Values from experiment

| composition | thermal conductivity [W/(m K)], experimental |
|---|---|
| Al2O3 (ceramic, 99.5% alumina, commercial grade, 373 K) | 27 |
| Cu0.893Ni0.107 (373 K) | 76 |
| TlGdTe2 (α-NaFeO2 type, lattice part) | 0.3 |
| Au (at 0 or 20 C, 293 K) | 306 |